By experiment, one obtains for CrSi2 (298 K) a hole mobility of 8 cm²/(V s).
Measurements on GaN (F-43m, film, 1e+16 carriers per cm³, zincblende, nominally undoped, p-type, Hall, 298 K) yield a hole mobility of 283 cm²/(V s).